Laboratory data

Al2O3 | experimental | density 3901 kg/m³
Al (fcc, solid at the melting point) | experimental | density 2550 kg/m³
N2O5 (solid, 298 K) | experimental | density 2000 kg/m³
Pa (polycrystal, 800 K) | experimental | density 15150 kg/m³